{"formula": "GaP (from B face, for Au)", "source": "experimental", "activation energy of diffusion [eV]": 2.4}
{"formula": "LiNbO3 (for H)", "source": "experimental", "activation energy of diffusion [eV]": 1.05}
{"formula": "SiO2 (amorphous, film, sodium ions in thermal oxide, for Na)", "source": "experimental", "activation energy of diffusion [eV]": 0.87}
{"formula": "Ag (dilute impurity diffusion, for Cu)", "source": "experimental", "activation energy of diffusion [eV]": 2}
{"formula": "Au (at 0.73-0.95 of melting point, for Pt)", "source": "experimental", "activation energy of diffusion [eV]": 2.09}
{"formula": "Si (interstitial Fe, for Fe, 1073 to 1343 K)", "source": "experimental", "activation energy of diffusion [eV]": 0.65}
{"formula": "Ge (for Zn)", "source": "experimental", "activation energy of diffusion [eV]": 2.5}
{"formula": "Fe (Im-3m, α, bcc, self-diffusion, for Fe)", "source": "experimental", "activation energy of diffusion [eV]": 2.5}